composition, source, heat capacity [J/(mol K)]
"ZnS (P63mc, wurtzite, 298 K)", experimental, 45.9
Co2Si (298.15 K), experimental, 70.67
"SiO2 (amorphous, fused quartz)", experimental, 48
"Te (mean over range, 288 to 373 K)", experimental, 25.8